Laboratory data

| compound | breakdown field [MV/cm], measured |
|---|---|
| SiO2 (amorphous, film, electron-beam-assisted CVD, 450 °C substrate, 167 nm thick) | 2.8 |